Q: What unit cell has been measured for ScCo3B2 (P6/mmm, 298 K)?
A: c = 2.977 Å.

Task: give the experimental result for PbO2 (P42/mnm, C4 (rutile) type).
Answer: unit cell a = 4.96 Å, c = 3.39 Å

Task: give the experimental result for Al2O3 (R-3c, α (corundum)).
Answer: unit cell a = 4.766 Å, c = 13.01 Å

Q: What unit cell has been measured for Na3NbO4 (monoclinic)?
A: b = 12.993 Å.

Task: give the experimental result for RhAs (MnP type (B31)).
Answer: unit cell a = 5.645 Å

Task: give the experimental result for Th (β, bcc, high-temperature phase, stable 1400-1750 °C).
Answer: unit cell a = 4.11 Å

Task: give the experimental result for NdNiGe3 (SmNiGe3 type).
Answer: unit cell a = 21.733 Å, b = 4.123 Å, c = 4.124 Å

Q: What unit cell has been measured for Nb0.35Ti0.65 (polycrystal, bcc, cold-worked wire)?
A: a = 3.276 Å.

Task: give the experimental result for KSH (rock-salt type (radical centres), high-temperature phase, above 165 C).
Answer: unit cell a = 6.62 Å

Q: What unit cell has been measured for K2PdCl6 (Fm-3m, K2PtCl6 type)?
A: a = 9.74 Å.

Task: give the experimental result for V3P (tetragonal).
Answer: unit cell a = 9.4 Å, c = 4.75 Å

Task: give the experimental result for Li3Fe2(PO4)3 (rhombohedral, hexagonal axes).
Answer: unit cell a = 8.31 Å

Q: What unit cell has been measured for Ba(Mg0.5W0.5)O3 ((NH4)3FeF6 type)?
A: a = 8.099 Å.

Task: give the experimental result for TlTmS2 (monoclinic, unique axis c).
Answer: unit cell a = 6.93 Å, b = 15.93 Å, c = 4.01 Å

Task: give the experimental result for Nb0.754Al0.246 (Pm-3n, powder, A15, before thermal cycling).
Answer: unit cell a = 5.182 Å

Q: What unit cell has been measured for AlSb (F-43m, zincblende, 300 K)?
A: a = 6.134 Å.